Values from experiment

Measurements on SnS (Pnma, orthorhombic, 80 K) yield a Debye temperature of 270 K.
By experiment, one obtains for Cr (from specific heat between 1/3 and 2/3 of theta, calorimetric) a Debye temperature of 405 K.
By experiment, one obtains for Ti (from about half the Debye temperature up to it, calorimetric) a Debye temperature of 355 K.
Measurements on KBr (from measured elastic constants, elastic) yield a Debye temperature of 173 K.
Measurements on Cu (Fm-3m, fcc, calorimetric, 298 K) yield a Debye temperature of 320 K.
Measurements on C60 (Pa-3, fullerite, low-temperature Pa-3, from T^3 term below 8 K, intermolecular acoustic modes, counted per C60 molecule, calorimetric) yield a Debye temperature of 70 K.
By experiment, one obtains for NbB (traces of Nb3B2, calorimetric) a Debye temperature of 566 K.
By experiment, one obtains for Au (fcc, calorimetric, 298 K) a Debye temperature of 178 K.
By experiment, one obtains for MgF2 a Debye temperature of 535 K.
By experiment, one obtains for Cs (bcc, calorimetric, 298 K) a Debye temperature of 43 K.
Measurements on Al (from specific heat at half the Dulong-Petit value, calorimetric) yield a Debye temperature of 394 K.
By experiment, one obtains for Gd (Debye fit near T = 0.3 theta, calorimetric) a Debye temperature of 160 K.
By experiment, one obtains for V (bulk value, listed beside LEED surface values) a Debye temperature of 380 K.
By experiment, one obtains for Sb a Debye temperature of 210 K.
Measurements on Mo (natural isotopic composition, calorimetric) yield a Debye temperature of 460 K.
By experiment, one obtains for EuRu4Sb12 (Im-3, filled skutterudite, fitted together with an Einstein mode, calorimetric) a Debye temperature of 262 K.
Measurements on Y2.9Ce0.1Fe5O12 (Ia-3d, garnet, Mössbauer Debye temperature of tetrahedral 24d Fe site only, for Fe) yield a Debye temperature of 464 K.
By experiment, one obtains for Ge (from specific heat near T = half the Debye temperature, calorimetric) a Debye temperature of 370 K.
By experiment, one obtains for Cu (fit to specific heat near half the Debye temperature, calorimetric) a Debye temperature of 315 K.
By experiment, one obtains for NaI (Fm-3m) a Debye temperature of 164 K.
Measurements on Ba8Ag5Ge41 (type-I clathrate, from fit to thermal expansion) yield a Debye temperature of 263 K.
By experiment, one obtains for Ge (from specific heat at T near half the Debye temperature, calorimetric) a Debye temperature of 370 K.
Measurements on BaPt2Sb2 (polycrystal, monoclinic variant of CaBe2Ge2 type, calorimetric) yield a Debye temperature of 146 K.
Measurements on KBr (calorimetric) yield a Debye temperature of 171 K.